Reported measurements

- PrH3 (face-centred cubic): unit cell (measured) a = 5.486 Å
- Ni4N (polycrystal, II, tetragonal): unit cell (measured) a = 3.72 Å, c = 7.28 Å
- LiYS2 (Fm-3m, NaCl type, disordered cations): unit cell (measured) a = 5.473 Å
- MnSb (P63/mmc, film, NiAs type, as-deposited sputtered film, 150 nm, polycrystalline): unit cell (measured) a = 4.2 Å, c = 5.77 Å
- BiF3 (cubic): unit cell (measured) a = 5.825 Å
- Mn0.32Pd0.68 (I4/mmm, powder, MnPd3-type long-period superlattice): unit cell (measured) a = 4.02 Å
- Ca10(SiO4)3(SO4)3(OH)2 (hydroxylellestadite, natural mineral, slightly off ideal composition): unit cell (measured) a = 9.476 Å, b = 9.508 Å, c = 6.919 Å
- Pr12O22 (monoclinic): unit cell (measured) a = 6.687 Å, b = 11.602 Å, c = 15.47 Å
- Ir3Si4 (Rh3Si4 type): unit cell (measured) a = 18.87 Å, b = 3.679 Å, c = 5.774 Å
- CuAlS2 (I-42d, chalcopyrite, 298 K): unit cell (measured) a = 5.323 Å, c = 10.44 Å
- FeCO3 (R-3c, siderite): unit cell (measured) a = 4.69 Å, c = 15.3 Å
- CaF2 (cF12): unit cell (measured) a = 5.46 Å
- PuB12 (fcc): unit cell (measured) a = 7.484 Å
- InSe (R3m, rhombohedral): unit cell (measured) a = 4 Å
- Y0.7Pr0.3Ba2Cu3O7.05: unit cell (measured) a = 3.826 Å, b = 3.874 Å, c = 11.64 Å
- Hg3S2Cl2 (α (corderoite), body-centred cubic): unit cell (measured) a = 8.905 Å